Reported measurements

Task: give the experimental result for AlN.
Answer: density 3.29 g/cm³

Task: give the experimental result for Cr (288 to 293 K).
Answer: density 7.14 g/cm³

Task: give the experimental result for Cs2S2O6 (P6322, hexagonal K1_2).
Answer: density 3.49 g/cm³

Task: give the experimental result for TiBr4 (298 K).
Answer: density 3.37 g/cm³